Reported measurements

Task: give the experimental result for K2Cr2O7 (terminal O, mean, for Cr-O).
Answer: bond length 1.63 Å

Q: What bond length has been measured for KF (Fm-3m, rocksalt, for K-F)?
A: 2.673 Å.

Q: What bond length has been measured for MgO (for Mg-O)?
A: 2.102 Å.

Q: What bond length has been measured for Na2Cr2O7 (P-1, β, bridging O, for Cr-O)?
A: 1.78 Å.

Q: What bond length has been measured for BiFeO3 (R3c, rhombohedral perovskite, shorter of two Fe-O bonds, for Fe-O, 298 K)?
A: 1.952 Å.

Q: What bond length has been measured for FeSe2 (orthorhombic, for Se-Se)?
A: 2.55 Å.

Task: give the experimental result for GeTe (R3m, rhombohedral, short bond of three short and three long, for Ge-Te).
Answer: bond length 2.843 Å

Q: What bond length has been measured for Cd3(Co(CN)6)2 (for Co-C)?
A: 1.91 Å.

Q: What bond length has been measured for Cs2S6 (remaining bonds of S6 chain, approximate, for S-S)?
A: 2.1 Å.

Q: What bond length has been measured for Xe (Fm-3m, A1 (fcc), measured below 0 C, for Xe-Xe)?
A: 4.336 Å.

Task: give the experimental result for MgAl2O4 (Fd-3m, spinel, for Al-O).
Answer: bond length 1.928 Å

Task: give the experimental result for CoSO4(H2O) (shortest metal-oxygen distance in octahedron, for Co-O).
Answer: bond length 2.04 Å

Task: give the experimental result for NbI4 (for Nb-Nb).
Answer: bond length 3.31 Å

Task: give the experimental result for Ag3In2Mo15Se19 (R-3c, In2Mo15Se19 type, shortest Mo-Mo, within Mo3 triangle of Mo9 cluster, for Mo-Mo).
Answer: bond length 2.645 Å

Task: give the experimental result for AuCl3 (terminal Au(III)-Cl in Au2Cl6 units, for Au-Cl).
Answer: bond length 2.24 Å

Task: give the experimental result for KPO2F2 (Pnma, BaSO4 type, F(1) site, for P-F).
Answer: bond length 1.552 Å

Q: What bond length has been measured for PtSb2 (pyrite type, for Sb-Sb, 298 K)?
A: 2.79 Å.

Task: give the experimental result for NH4POS(NH2)2 (P21, shorter of two P-N bonds, for P-N).
Answer: bond length 1.659 Å

Q: What bond length has been measured for Mg2Ga5 (Mg2Ga5 type, tI28, for Ga-Ga)?
A: 2.57 Å.

Task: give the experimental result for Ba2Si5N8 (Pmn21, shortest Ba(1)-N bond, Ba(1)-N(5), for Ba-N).
Answer: bond length 2.706 Å

Task: give the experimental result for Au (Fm-3m, fcc, for Au-Au, 298 K).
Answer: bond length 2.88 Å

Q: What bond length has been measured for Ge (for Ge-Ge)?
A: 2.43 Å.

Task: give the experimental result for Ca2GeO4 (Pnma, olivine type, T-O(3) bond of tetrahedron, for Ge-O).
Answer: bond length 1.76 Å

Task: give the experimental result for AgBr (six-coordinate structure, for Ag-Br).
Answer: bond length 2.89 Å